Task: give the experimental result for RbCl.
Answer: cohesive energy 639 kJ/mol

Q: What cohesive energy has been measured for Ta (enthalpy of atomization)?
A: 782 kJ/mol.

Task: give the experimental result for Ni (atomization enthalpy at 298 K, not 0 K, 298 K).
Answer: cohesive energy 430.1 kJ/mol

Task: give the experimental result for Se (atomization enthalpy at 298 K, 298 K).
Answer: cohesive energy 223.4 kJ/mol

Task: give the experimental result for MgO.
Answer: cohesive energy 1000 kJ/mol

Task: give the experimental result for C (graphite, atomisation enthalpy).
Answer: cohesive energy 717 kJ/mol

Q: What cohesive energy has been measured for W (standard enthalpy of atomization at 298 K, 298 K)?
A: 850 kJ/mol.

Task: give the experimental result for Li (atomization enthalpy).
Answer: cohesive energy 159 kJ/mol

Q: What cohesive energy has been measured for Rb (standard atomization enthalpy at 298 K, not 0 K, 298 K)?
A: 80.9 kJ/mol.

Task: give the experimental result for S (atomisation enthalpy at 298 K, 298 K).
Answer: cohesive energy 277.17 kJ/mol

Task: give the experimental result for V (heat of sublimation).
Answer: cohesive energy 517.3 kJ/mol

Task: give the experimental result for W (Im-3m, bcc, heat of atomization at 298 K, 298 K).
Answer: cohesive energy 846 kJ/mol